Values from experiment

compound, source, Pockels coefficient [pm/V]
"Ba2NaNb5O15 (at 633 nm, r23, clamped (high frequency))", experimental, 8
"GaAs (at 10600 nm, r41, unclamped)", experimental, 1.6
"ZnO (at 633 nm, r33, clamped)", experimental, 2.6
"(NH4)2Mn2(SO4)3 (at 546 nm, langbeinite, r41)", experimental, 0.53
"ZnSe (F-43m, at 633 nm, zincblende, r41, clamped)", experimental, 2
"KSr2Nb5O15 (at 633 nm, rc, unclamped)", experimental, 130
"K2Mn2(SO4)3 (P213, langbeinite type, r41, 453-642 nm)", experimental, 2
"CdS (at 633 nm, wurtzite, r13, clamped)", experimental, 1.1
"Ba2NaNb5O15 (at 633 nm, r42)", experimental, 92
"LiNbO3 (r42, unclamped)", experimental, 33
"LiNbO3 (at 633 nm, r13)", experimental, 11
"BaB2O4 (at 633 nm, β, r22, unclamped)", experimental, -2.41